InAs (F-43m, sphalerite, conduction minimum at Gamma) was studied experimentally, and its band gap equals 0.36 eV.
As measured, CdTe (approximate) is found to have a band gap of 1.43 eV.
CsCl was studied experimentally, and its band gap equals 8.1 eV.
As measured, Cs2Hg6Se7 (tetragonal) is found to have a band gap of 1.17 eV.
Al2S3 (α, 300 K) was studied experimentally, and its band gap equals 4.1 eV.
As measured, AgCl (approximate) is found to have a band gap of 3.33 eV.
ZnO (P63mc, wurtzite, direct, 300 K) was studied experimentally, and its band gap equals 3.27 eV.
CuI (F-43m, film, γ, zincblende, p-type, photovoltage spectrum) was studied experimentally, and its band gap equals 3.0 eV.
BaSnO3 (approximate) was studied experimentally, and its band gap equals 3.0 eV.
As measured, AlSb (extrapolated to 0 K, Varshni fit, 0 K) is found to have a band gap of 1.69 eV.
As measured, GaSb (F-43m, zinc blende) is found to have a band gap of 0.71 eV.
Mg2Ge (Fm-3m, antifluorite, 298 K) was studied experimentally, and its band gap equals 0.54 eV.
As2Se3 (indirect, optical absorption, 300 K) was studied experimentally, and its band gap equals 1.87 eV.
SnTe (polycrystal, 8e+20 carriers per cm³, degenerate p-type, from fit to tunnelling conductance, tunnelling spectroscopy, 4.2 K) was studied experimentally, and its band gap equals 0.3 eV.
As measured, GaAs (direct, at low temperature) is found to have a band gap of 1.52 eV.
As measured, Si (amorphous, hydrogenated (a-Si:H), 298 K) is found to have a band gap of 1.65 eV.
As measured, NiS2 (Pa-3, pyrite) is found to have a band gap of 0.32 eV.
As measured, Nd2S3 is found to have a band gap of 2.65 eV.
As measured, CdGeAs2 (I-42d, chalcopyrite, direct, undoped, 300 K) is found to have a band gap of 0.53 eV.
CuI (zincblende, direct, T up to about 10 K, 10 K) was studied experimentally, and its band gap equals 3.12 eV.
SnSe (film, vacuum thermally evaporated) was studied experimentally, and its band gap equals 0.9 eV.
Cd0.7Zn0.3Se was studied experimentally, and its band gap equals 2.14 eV.
As measured, CuIn0.839Ga0.161Se2 (film, solar cell absorber, spectral response cutoff) is found to have a band gap of 1.14 eV.
As measured, SnS2 (monolayer) is found to have a band gap of 2.27 eV.